Values from experiment

composition, source, electronic permittivity
ZnTe (optical dielectric constant), lab-measured, 7.3
"PbI2 (2H, along c)", lab-measured, 5.9
"CuAlSe2 (from refractive index squared, 298 K)", lab-measured, 6.3
KCl (square of refractive index), lab-measured, 2.2